BaNbO(IO₃)₅ is characterized by a band gap of 3.64 eV. It takes about 1.3 eV to lift an electron across the band gap of elemental iodine (I). The band gap of niobium(V) iodide (NbI₅) is 1.0 eV. The conduction band of Hg₃S₂I₂ lies around 2.25 eV above its valence band.